Measured properties

Researchers measured NaReO4 (298 K) and found that its formation enthalpy is -249.4 kcal/mol.

When Cr2O3(H2O)2 (298 K) is measured, the formation enthalpy is -439 kcal/mol.